Ge (Fd-3m, diamond, L minimum, longitudinal) | lab-measured | electron mass 1.6 m_e
GaN (P63mc, wurtzite, density-of-states) | lab-measured | electron mass 0.2 m_e
Ge (Fd-3m, diamond, longitudinal, 300 K) | lab-measured | electron mass 1.6 m_e
InSb (lightly doped, 300 K) | lab-measured | electron mass 0.01 m_e
AlAs (transverse) | lab-measured | electron mass 0.2 m_e
KCl (polaron mass, approximate) | lab-measured | electron mass 0.9 m_e
SiC (4H, in basal plane, along M-Γ) | lab-measured | electron mass 0.58 m_e
Ge (1.5e+17 carriers per cm³, n-type, Faraday-effect average of longitudinal and transverse masses) | lab-measured | electron mass 0.14 m_e
GaSe (in the basal plane) | lab-measured | electron mass 0.5 m_e
Si (lowest value of the anisotropic mass) | lab-measured | electron mass 0.19 m_e
Si (rounded to two digits, transverse, 298 K) | lab-measured | electron mass 0.19 m_e
SrTiO3 (cubic, longitudinal) | lab-measured | electron mass 6 m_e
Si (Fd-3m, diamond, 300 K) | lab-measured | electron mass 0.26 m_e
BaTiO3 (smallest effective mass, slightly oxygen-deficient) | lab-measured | electron mass 10 m_e
SnO2 (film, Sb-doped film) | lab-measured | electron mass 0.25 m_e
CdSe (lightly doped, 300 K) | lab-measured | electron mass 0.13 m_e